compound	unit cell (experimental)
DyMnO3 (orthorhombic)	c = 7.379 Å
Al2SiO5 (sillimanite)	a = 7.479 Å, b = 7.67 Å, c = 5.769 Å
Br (iodine structure)	a = 6.67 Å, b = 4.48 Å, c = 8.72 Å
GdFe6.1Ga5.9 (I4/mmm, ThMn12 type)	a = 8.64 Å, c = 5.074 Å
Bi (rhombohedral)	a = 4.546 Å
MnO2 (orthorhombic)	a = 9.27 Å, b = 2.87 Å
Ni10P3Sn (Ni10P3Sn type, annealed at 850 °C, in Ni-P-Sn multiphase sample)	a = 7.67 Å
CuSm3GeS7 (hexagonal)	c = 5.77 Å
CdGa2S4 (I-4)	a = 5.57 Å
Cu2CdSiSe4 (orthorhombic)	a = 7.99 Å, b = 6.824 Å
Pb2.15Mo15Se19 (hexagonal)	a = 9.68 Å, c = 57.77 Å
Mo2C (hexagonal, carbide formed in Fe-4.12Mo-0.95C (wt%) steel quenched from 1198 K)	a = 3 Å, c = 4.71 Å
Cu5Zn4Te3O18 (monoclinic)	a = 14.834 Å, b = 8.801 Å, c = 10.375 Å
Nb2O5 (N, approximate value)	a = 28.5 Å, b = 3.8 Å, c = 17.5 Å
CaMnBr4(H2O)8	a = 9.062 Å, b = 9.582 Å, c = 9.405 Å
BaMoO3 (perovskite type)	a = 4.04 Å
Ca6Al2(SO4)3(OH)12(H2O)24 (P63, ettringite)	a = 11.26 Å, c = 21.49 Å
V2C (β, hexagonal)	a = 2.902 Å
Li7C24 (in-plane Li7 cluster superlattice, after pressure release)	a = 8.63 Å
V6C5 (monoclinic, ordered, cell angle given as gamma = 109.8 deg)	a = 5.09 Å, b = 10.18 Å, c = 8.82 Å
CaB3O4(OH)3(H2O) (colemanite)	a = 8.726 Å, b = 11.253 Å, c = 6.098 Å
V2Hf (cubic)	a = 7.386 Å
CaTaO2N (powder, orthorhombic perovskite)	a = 5.619 Å, b = 7.893 Å, c = 5.549 Å
Mg2SiO4 (powder, forsterite, Pbnm setting)	a = 4.753 Å, b = 10.199 Å, c = 5.981 Å